Laboratory data

HgSe (F-43m, zincblende, density-of-states) by measurement -> hole mass 0.17 m_e
GaSb (optical mass, upper valence band V1) by measurement -> hole mass 0.23 m_e
Pb0.865Sn0.135Te (Fm-3m, NaCl structure, L-point valley, band-edge mass, transverse) by measurement -> hole mass 0.017 m_e
Bi2Te3 (R-3m, pocket principal axis m1) by measurement -> hole mass 0.031 m_e